Measured properties

| compound | static permittivity, measured |
|---|---|
| Ba0.6Sr0.4TiO3 (film, 7 mol% Mg-doped, at 9.497 GHz, zero bias, on MgO(100)) | 316 |